Values from experiment

When Cd3Cr2(GeO4)3 (at 589 nm) is measured, the refractive index is 2.061.